Measured properties

composition & method & static permittivity \\
\hline
BaTiO3 (ceramic, poled industrially pure ceramic, clamped, perpendicular to poling axis, in the basal plane) & experiment & 1123 \\
S (at 3 GHz, sublimed sulfur) & experiment & 3.62 \\
TiO2 (P42/mnm, ceramic, rutile, typical technical ceramic) & experiment & 100 \\
Na0.46K0.04Bi0.5TiO3 (rhombohedral, poled, at 1 kHz, along [111], 298 K) & experiment & 435 \\
TiO2 (P42/mnm, rutile, at 10^4-10^6 Hz, in the basal plane) & experiment & 86 \\
Zn1.7Ti0.14Zr0.56Fe0.6O4 (β) & experiment & 34 \\
BaSO4 (barite, at about 100 Hz, along b) & experiment & 11.91 \\
CaSO4 (anhydrite, axes in Bbmm setting, along a) & experiment & 9.21 \\